composition	saturation moment per atom (experimental) [μB]
CdCr2Se4 (Fd-3m, spinel, flux grown, 4.2 K)	0.849
FeF2 (amorphous, film, approximate; saturated at high field, below 21 K)	1.3
Fe0.88Co0.12Si	0.065
Co2FeAl	1.38
Fe0.5Co0.5 (extrapolated to 0 K)	2.42
Cr0.15Ni0.55Fe2.3O4 (Fd-3m, spinel, 10 K)	0.394
Fe3O4 (film, magnetite, (111) epitaxial PLD film in Fe3O4/ZnO heterostructure, 298 K)	0.457
DyFe0.8Mn1.2 (Fd-3m, powder, C15 (MgCu2 type), 4.2 K)	2.34
MnFe2O4 (spinel, fast cooled under 60 kbar, 4.1 K)	0.631
Ni2MnGa	1.04
Fe (from saturation magnetization)	2.22
Fe (saturation along cube edge)	2.2
Ba5Zn2Ti3Fe12O31 (18H hexaferrite)	0.266
NiMnO3 (0 K)	0.152
NdFe10SiC0.5 (I41/amd, powder, BaCd11 type, 300 K)	0.672
Mg1.1Fe1.8Sn0.1O4 (Fd-3m, spinel, 77 K)	0.314
Co2HfGa (Heusler)	0.15
Ni0.964Ta0.036	0.41
Co (P63/mmc, hcp)	1.721
YCo12B6 (R-3m, SrNi12B6 type, 4.2 K)	0.342
NiCr2O4 (spinel)	0.0471
Co2CrIn (Heusler)	0.275
Fe	2.216
FeB (printed per 3d atom)	0.6
Ti0.95Co0.05O2 (film, rutile, as-made MBE film)	0.0167
LuFe11TiN (nitrogen content approximate, 4.2 K)	1.7
Sr2FeMoO6 (film, double perovskite, film on SrTiO3(100), 4.2 K)	0.3
Ni (from saturation magnetisation)	0.6
Fe0.25Co0.75	2.14
Dy2Fe14BH4.6 (at 2 T, 4.2 K)	0.634
Zn0.94Fe0.05Cu0.01O (printed per Fe, 298 K)	0.0187
AlDyNi4 (P6/mmm, polycrystal, CaCu5 type, 4 K)	1.15